| composition | unit cell, experimental |
|---|---|
| CaNi5 (P6/mmm, D2d) | a = 4.952 Å, c = 3.937 Å |
| HgAl2Te4 (P-42m) | a = 6 Å, c = 6.05 Å |
| Se (gray, 298 K) | a = 4.36 Å, c = 4.95 Å |
| Li0.53B12 (R-3m, powder, Li-doped α-rhombohedral boron) | a = 4.92 Å, c = 12.57 Å |
| Zn (hP2) | a = 2.67 Å |
| LiAlSiO4 (hexagonal scalenohedral) | a = 13.54 Å, c = 9.01 Å |
| KMnF3 (monoclinic, distorted perovskite, pseudocubic perovskite cell, 78 K) | c = 4.185 Å |
| Hg0.9W0.1Ba2CuO4.2 (powder, 1201) | a = 3.875 Å, c = 9.45 Å |
| Gd3Zn22 (I41/amd, powder, Ce3Zn22 type) | a = 8.831 Å, c = 21.118 Å |
| FePO4 (β-CrPO4 type, high-pressure form) | a = 5.227 Å, b = 7.77 Å, c = 6.322 Å |
| NH4Cl (Pm-3m, α, CsCl type) | a = 3.859 Å |
| Fe (Fm-3m, γ, fcc, 295 K) | a = 3.591 Å |